Reported measurements

Task: give the experimental result for Cu (in copper vapour, 1323 K).
Answer: mean surface energy 1.67 J/m²